Consider SrIn₂O₄, which has a bandgap of about 3.6 eV. LaFe0.5Mo0.5O3 possesses a bandgap of around 2.03 eV.